Measured properties

## Ag0.9975Pb0.0025 (for Pb, 973 to 1073 K)
Experimental results
diffusion prefactor D0: 0.22 cm²/s

## FeTiO3 (ilmenite, implanted gas, for Ne, 1273 K)
Experimental results
diffusion prefactor D0: 1.95e-11 cm²/s

## Zr0.99Sn0.01 (for Zr, 1013 to 1100 K)
Experimental results
diffusion prefactor D0: 5 cm²/s

## Sn (for In, along [100], 450 to 500 K)
Experimental results
diffusion prefactor D0: 34 cm²/s

## Cr0.26Fe0.74 (for Cr, 1223 to 1593 K)
Experimental results
diffusion prefactor D0: 0.16 cm²/s

## Pt (for H, 873 to 1173 K)
Experimental results
diffusion prefactor D0: 0.006 cm²/s

## Ti (polycrystal, β, high-energy term of two-exponential fit, for Fe, 1193 to 1923 K)
Experimental results
diffusion prefactor D0: 15 cm²/s

## Ti (polycrystal, β, higher-energy term of two, for Sn, 1223 to 1873 K)
Experimental results
diffusion prefactor D0: 10 cm²/s

## Al2O3 (R-3c, α, single crystal and polycrystal, for Ag, 1073 to 1773 K)
Experimental results
diffusion prefactor D0: 2.4 cm²/s

## Fe (interstitial, below 0.05% B, for B, 312 to 352 K)
Experimental results
diffusion prefactor D0: 1e-05 cm²/s

## Fe (Fm-3m, γ, for Cr)
Experimental results
diffusion prefactor D0: 11 cm²/s

## Ca9NaMg(PO4)7 (merrillite, 3He, natural meteoritic sample, proton-bombarded, for He)
Experimental results
diffusion prefactor D0: 0.012 cm²/s

## Ag (fcc, slight Arrhenius curvature, for Ag)
Experimental results
diffusion prefactor D0: 0.44 cm²/s

## Pd (for Pd, 1323 to 1723 K)
Experimental results
diffusion prefactor D0: 0.2 cm²/s

## Cu (for Sn)
Experimental results
diffusion prefactor D0: 1.1 cm²/s

## Zn (P63/mmc, hcp, for Zn, along c)
Experimental results
diffusion prefactor D0: 0.13 cm²/s